Measured properties

[measured] YBa2Cu3O7 (oxygen-deficient triple perovskite): superconducting temperature = 90 K
[measured] La0.85Y0.15 (La type, hexagonal): superconducting temperature = 3.2 K